According to lab measurements, TmMnO3 (GdFeO3 type, Pbnm setting) has a unit cell of a = 5.23 Å, b = 5.82 Å, c = 7.32 Å.
According to lab measurements, Gd3Fe2Al3O12 (Ia-3d, garnet) has a unit cell of a = 12.27 Å.
In the laboratory, Nd (P63/mmc, hcp (A3)) shows a unit cell of a = 3.67 Å.
In the laboratory, Y (P63/mmc, hcp, along a) shows a unit cell of a = 3.67 Å.
In the laboratory, La2O2Bi3Ag0.6In0.4S6 (P4/nmm, polycrystal, nominal composition, 298 K) shows a unit cell of c = 19.65 Å.
In the laboratory, Sr1.98Ce0.02SiO4 (α'-Sr2SiO4, nominal composition) shows a unit cell of a = 7.07 Å, b = 5.67 Å, c = 9.74 Å.
In the laboratory, Cs3Yb2Cl9 (R-3c, powder, Cs3Tl2Cl9 type) shows a unit cell of a = 12.97 Å, c = 18.29 Å.
In the laboratory, Ba0.93Sr0.07Ti0.9Zr0.1O3 (ceramic, cubic) shows a unit cell of a = 4.01 Å.
In the laboratory, Ag2BaSnSe4 (orthorhombic) shows a unit cell of a = 7.1 Å.
In the laboratory, BaB6 (Pm-3m, CaB6 type) shows a unit cell of a = 4.27 Å.
In the laboratory, RbN3 (I4/mcm, tetragonal F5_2) shows a unit cell of a = 6.31 Å, c = 7.54 Å.
In the laboratory, PbBi2Te2S2 (aleksite, trigonal) shows a unit cell of c = 79.64 Å.
In the laboratory, Mn (β, A13, 298 K) shows a unit cell of a = 6.32 Å.
In the laboratory, KGaF0.7(OH)0.3PO4 (orthorhombic, OH content approximate) shows a unit cell of a = 12.72 Å, b = 6.3 Å, c = 10.41 Å.
In the laboratory, Ta (P42/mnm, β) shows a unit cell of a = 10.19 Å, c = 5.31 Å.
In the laboratory, NaMnPO4 (natrophilite) shows a unit cell of a = 10.52 Å, b = 4.99 Å, c = 6.31 Å.
According to lab measurements, CoTe2 (Pa-3, pyrite, synthesized under high pressure) has a unit cell of a = 6.32 Å.
In the laboratory, B12C3 shows a unit cell of a = 5.6 Å, c = 12.12 Å.
In the laboratory, Rb0.64Mn(Fe(CN)6)0.88(H2O)1.7 (Fm-3m, powder, high-temperature cubic, 300 K) shows a unit cell of a = 10.54 Å.
According to lab measurements, Ti (P63/mmc, hcp, bulk) has a unit cell of c = 4.68 Å.
In the laboratory, DyMnB4 (YCrB4 type, 298 K) shows a unit cell of a = 5.9 Å.
In the laboratory, (Sn0.43Bi0.57Se)1.164VSe2 (film, misfit layer, Sn1-xBixSe sublattice) shows a unit cell of a = 6 Å.
According to lab measurements, Tl0.267Rb0.267Fe2Se2 (I4/mmm, powder, I4/mmm 122 phase, minority phase in phase-separated crystals, along c, 300 K) has a unit cell of c = 14.82 Å.
In the laboratory, Na2.6Zr2Si1.6P1.4O12 (powder, monoclinic NASICON) shows a unit cell of a = 15.58 Å, b = 9 Å, c = 9.21 Å.